Experimental results

composition	band gap (experimental) [eV]
MgO (approximate value)	7.7